Laboratory data

When Na2SmF3CO3 is measured, the unit cell is a = 6.633 Å, b = 10.809 Å, c = 14.115 Å.
When PmCl3 (hexagonal) is measured, the unit cell is a = 7.397 Å, c = 4.211 Å.
Researchers measured LiGa(CN)4 (cubic) and found that its unit cell is a = 5.874 Å.
Researchers measured Sb2S2.85Se0.15 (powder) and found that its unit cell is a = 11.32 Å, b = 3.85 Å, c = 11.24 Å.
When K2AgBi(NO2)6 is measured, the unit cell is a = 10.95 Å.
Researchers measured (NH4)8Co2(B4P8O30(OH)4) (triclinic) and found that its unit cell is a = 9.693 Å, b = 9.875 Å, c = 10.012 Å.
Researchers measured Ta5Si3 (T2, tetragonal) and found that its unit cell is c = 11.873 Å.
Researchers measured VO (Fm-3m, rock salt, nominal composition, highly nonstoichiometric oxide) and found that its unit cell is a = 4.063 Å.
Researchers measured KNb8O13F (F content approximate) and found that its unit cell is a = 9.327 Å, b = 10.28 Å, c = 5.937 Å.
Researchers measured V4C3 (Fm-3m) and found that its unit cell is a = 4.16 Å.
When SiO2 (β-tridymite, hexagonal) is measured, the unit cell is a = 5.03 Å, c = 8.22 Å.
Researchers measured Th3Si5 (P6/mmm, C32) and found that its unit cell is a = 3.985 Å, c = 4.22 Å.
Researchers measured Nb3Si (Pm-3n, A15) and found that its unit cell is a = 5.091 Å.
Researchers measured URu2Si2 (body-centred tetragonal) and found that its unit cell is a = 4.12 Å, c = 9.5 Å.
Researchers measured NaTaO3 (P4/mbm, powder, tetragonal perovskite, P4/mbm, 843 K) and found that its unit cell is a = 5.55 Å, c = 3.933 Å.
When NaTl (Fd-3m, NaTl type) is measured, the unit cell is a = 7.49 Å.
Researchers measured SnS2 (P-3m1, berndtite C6) and found that its unit cell is a = 3.639 Å, c = 5.868 Å.
When Be2Fe (hP12) is measured, the unit cell is a = 4.21 Å.
Researchers measured Ba10(P0.40Mn0.60O4)6F2 (P63/m, apatite) and found that its unit cell is a = 10.25 Å, c = 7.802 Å.
When Dy6Co2Ga (Ho6Co2Ga type) is measured, the unit cell is a = 9.272 Å, b = 9.478 Å, c = 9.843 Å.
Researchers measured La2SiO4Se (orthorhombic, 111 K) and found that its unit cell is a = 6.279 Å, b = 7.306 Å, c = 11.177 Å.
Researchers measured Ag2S (cubic) and found that its unit cell is a = 4.89 Å.
When Ce2O3 (hexagonal) is measured, the unit cell is a = 3.9 Å, c = 6.1 Å.
Researchers measured Er4Th5S16 (monoclinic, B-centred cell) and found that its unit cell is a = 16.04 Å, b = 10.31 Å, c = 13.36 Å.
When Er2Si2O7 (monoclinic, P21/b, unique axis c, gamma 96 deg) is measured, the unit cell is a = 4.683 Å, b = 5.556 Å, c = 10.79 Å.
Researchers measured Pa (tetragonal) and found that its unit cell is c = 3.236 Å.
Researchers measured InSe (R3m, γ-GaSe type) and found that its unit cell is c = 25 Å.
Researchers measured Li3W3Nb14O44 (powder, tetragonal cell) and found that its unit cell is a = 21.11 Å, c = 3.826 Å.
Researchers measured MoNiP (P-62m, Fe2P type, 298 K) and found that its unit cell is a = 5.858 Å, c = 3.668 Å.
Researchers measured CaSO4 (anhydrite III, hexagonal) and found that its unit cell is a = 6.99 Å, c = 6.34 Å.
When MgWO4 (I4132) is measured, the unit cell is a = 12.86 Å.
Researchers measured Mn3Zn0.96N (polycrystal, antiperovskite, antiferromagnetic M_NTE phase, cubic subcell, 140 K) and found that its unit cell is a = 3.911 Å.